| compound | saturation magnetisation [T], measured |
|---|---|
| Ba3Zn2Fe24O41 (P63/mmc, Z-type hexagonal ferrite (Zn2Z), 298 K) | 0.39 |
| MnBi (P63/mmc, B8_1) | 0.729 |
| Fe86B14 (amorphous, rapidly quenched, 298 K) | 1.45 |
| Ba5Zn2Ti3Fe12O31 (18H hexaferrite) | 0.095 |
| CoFeNiAl0.2Si0.2 | 1.15 |
| Mn1.4Fe1.6O4 (88 K) | 0.525 |
| Ni0.702Fe0.198Rh0.1 (Fm-3m, powder, fcc, 293 K) | 0.93 |
| Dy | 3.64 |
| Gd2Fe14B (290 K) | 0.862 |
| Co (extrapolated to 0 K, 0 K) | 1.803 |
| Gd2Co17 (R-3m, Th2Zn17 type, 298 K) | 0.726 |
| Fe2O3 (powder, γ, acicular recording particles) | 0.44 |